Laboratory data

composition & method & thermal conductivity [W/(m K)] \\
\hline
Cu (approximate, 293 K) & experiment & 390 \\
Th (fcc, 293 K) & experiment & 54 \\
Al6Si2O13 (ceramic, dense, fine-grained, typical value, 1273 K) & experiment & 4 \\
Mo (Im-3m, bcc, 293 K) & experiment & 146 \\
Fe (573 K) & experiment & 54 \\
Cu (673 K) & experiment & 378 \\
Cu (1273 K) & experiment & 336 \\
Tc (polycrystal, 300 K) & experiment & 55 \\
La2Ce2O7 (Fm-3m, fluorite, 973 K) & experiment & 0.7 \\
HfB2 (773 K) & experiment & 83 \\
ZnO (P63mc, wurtzite, in the basal plane) & experiment & 60 \\
UO2 (ceramic, 95% dense, 2273 K) & experiment & 2.1 \\
SnO2 (ceramic, 98% SnO2, bulk density 6.62 g/cm3, 311 K) & experiment & 30 \\
Sb (298 K) & experiment & 21 \\
As2S3 (amorphous, 373 K) & experiment & 0.27 \\
Cu0.669Mn0.331 (composition converted from wt%, 293 K) & experiment & 13 \\
KH2PO4 (tetragonal, 250 K) & experiment & 2 \\
Pb20Ge22Se58 (amorphous, bulk glass, 298 K) & experiment & 0.37 \\
AgBr (bromargyrite, 298 K) & experiment & 1.2 \\
Pt0.899Ir0.101 (273 K) & experiment & 31 \\
Pu (polycrystal, 80 K) & experiment & 2.9 \\
W (273 to 373 K) & experiment & 166 \\
KAlSi3O8 (polycrystal, orthoclase, 298 K) & experiment & 2.3 \\
SiC (ceramic, hot-pressed) & experiment & 90 \\
CaCO3 (calcite, approximate value for the rock-forming mineral) & experiment & 3.1 \\
Y3Al5O12 (Tm-doped laser crystal) & experiment & 13 \\
Si3N4 (ceramic, pressureless sintered, 293 K) & experiment & 30 \\
Pt (100 K) & experiment & 77 \\
Co (polycrystal, 600 K) & experiment & 67 \\
BeO (ceramic, 99% purity ceramic, 298 K) & experiment & 250 \\
CsI (Pm-3m, CsCl structure, 298 K) & experiment & 0.97 \\
Cu2O (300 K) & experiment & 5.6 \\